Reported measurements

Sc4C3 (I-43d, cubic, anti-Th3P4 type, carbon-rich side, in equilibrium with higher carbide) was studied experimentally, and its unit cell equals a = 7.21 Å.
As measured, FeZrCl6 (P-31c) is found to have a unit cell of a = 6.28 Å, c = 11.79 Å.
TaSi2 (P6422, C40) was studied experimentally, and its unit cell equals a = 4.78 Å, c = 6.57 Å.
As measured, NiMgZn (cubic) is found to have a unit cell of a = 6.97 Å.
La0.67Ba0.33Mn0.98Ni0.02O3 (ceramic, orthorhombic perovskite) was studied experimentally, and its unit cell equals a = 5.51 Å, b = 7.81 Å, c = 5.54 Å.
Ca6Fe9O6(PO4)9(H2O)9 (mitridatite) was studied experimentally, and its unit cell equals a = 17.52 Å, b = 19.35 Å, c = 11.25 Å.
Ba (Im-3m, bcc, average of several determinations, 298 K) was studied experimentally, and its unit cell equals a = 5.02 Å.
As measured, BiSeI (298 K) is found to have a unit cell of a = 8.71 Å, b = 10.54 Å, c = 4.19 Å.
SnCl2 (orthorhombic) was studied experimentally, and its unit cell equals a = 7.79 Å, b = 4.43 Å, c = 9.21 Å.
(Lu0.2Yb0.2Er0.2Tm0.2Sc0.2)2Si2O7 (powder, β) was studied experimentally, and its unit cell equals a = 6.78 Å, b = 8.81 Å, c = 4.7 Å.
Cu25.45In8.51Ga15.43Se50.61 (I-42d, film, chalcopyrite, annealed under Se vapour) was studied experimentally, and its unit cell equals a = 5.67 Å, c = 11.24 Å.
As measured, K2PtCl6 (Fm-3m, K2PtCl6 type (J1_1)) is found to have a unit cell of a = 9.75 Å.
Fe4N (Pm-3m, γ', N-rich limit of homogeneity range) was studied experimentally, and its unit cell equals a = 3.8 Å.
As measured, LiNi0.3133Mn0.3133Co0.3133Al0.06O2 (powder, layered rock-salt, rhombohedral) is found to have a unit cell of a = 2.86 Å, c = 14.26 Å.
As measured, HoI3 (R-3, BiI3 type) is found to have a unit cell of a = 7.47 Å, c = 20.82 Å.
As measured, SrCeO3 (perovskite, pseudocubic one-formula cell) is found to have a unit cell of a = 4.27 Å.